Table 9. Bandgap of some solids
Material	E_g (eV)
K2Ag2SnS4	2.66
S	2.6